In the laboratory, CdSe (bulk reference value) shows a band gap of 1.72 eV.
In the laboratory, Eu2O3 (cubic) shows a band gap of 4.3 eV.
According to lab measurements, ZnS (cubic, direct, 300 K) has a band gap of 3.68 eV.
According to lab measurements, AgGaGe3S8 (orthorhombic, before annealing) has a band gap of 2.89 eV.
In the laboratory, Si (diamond, 300 K) shows a band gap of 1.12 eV.
In the laboratory, Cu2FeSnS4 (film, p-type, grown by SILAR) shows a band gap of 1.5 eV.
According to lab measurements, Si (below 5 K, 5 K) has a band gap of 1.16 eV.
According to lab measurements, CuInSe2 (I-42d, direct) has a band gap of 1.0 eV.
According to lab measurements, GaN (F-43m, 3C, gap at Gamma, 2 K) has a band gap of 3.21 eV.
In the laboratory, BaF2 shows a band gap of 10.6 eV.
According to lab measurements, CdS (film, chemical bath deposited) has a band gap of 2.4 eV.
According to lab measurements, C (Fd-3m, diamond, CVD-grown) has a band gap of 5.45 eV.